Si3N4 (ceramic, hot pressed) | experimental | Knoop hardness 2000 kgf/mm²
ZnTe | experimental | Knoop hardness 82 kgf/mm²